According to lab measurements, KCl0.78Br0.22 (at 100 kHz, 298 K) has a static permittivity of 4.87.

According to lab measurements, Zn1.8Ti0.6Zr0.2Fe0.4O4 (α) has a static permittivity of 34.